Reported measurements

formula & method & refractive index \\
\hline
SiO2 (quartz, visible wavelengths) & experiment & 1.54 \\
KAlSi3O8 (P-1, at 589 nm, low microcline, fully ordered Al-Si, approximate, middle principal value) & experiment & 1.522 \\
Al2SiO5 (at 589 nm, sillimanite, mean of principal indices) & experiment & 1.667 \\
KAlSi3O8 (at 589 nm, adularia, natural, 90.6 mol% Or, 7.4% Ab, least principal value) & experiment & 1.5189 \\
Na2SO4(H2O)10 (at 589.3 nm, mirabilite) & experiment & 1.398 \\
Sb2O3 (at 671 nm, senarmontite) & experiment & 2.073 \\
CaMn2O4 (at 589 nm, marokite, approximate, middle principal value) & experiment & 2.42 \\
Mg2Si2O6 (P21/c, at 589 nm, clinoenstatite, greatest principal value) & experiment & 1.66 \\
MgO (at 589 nm, periclase) & experiment & 1.735 \\
Si (at 10000 nm, 100 K) & experiment & 3.3909 \\
Na2Fe2Al(PO4)3 (P21/c, at 589 nm, wyllieite, natural mineral, greatest principal value) & experiment & 1.696 \\
(NH4)H2PO4 (at 546 nm, along c) & experiment & 1.4808 \\
Cu(UO2)2(AsO4)2(H2O)8 (at 589 nm, least principal value) & experiment & 1.629 \\
Al2O3 (R-3c, at 9.993e+07 nm, sapphire, microwave, at 3 GHz, along c) & experiment & 3.4 \\
MnSO3(H2O)3 (Pnma, at 589 nm, gravegliaite, least principal value) & experiment & 1.59 \\
Cu3(CO3)2(OH)2 (at 589 nm, azurite, middle principal value) & experiment & 1.756 \\